formula & method & elastic constant C13 [GPa] \\
\hline
Zn (hexagonal, 293 K) & experiment & 50 \\
ZrSiO4 (I41/amd, zircon, set iii of three) & experiment & 150 \\
C (P63/mmc, graphite) & experiment & 15 \\
CeIrIn5 (295 K) & experiment & 53 \\
Mn2SiO4 (olivine, 298 K) & experiment & 95 \\
Cd (P63/mmc, hcp, adiabatic, 300 K) & experiment & 40 \\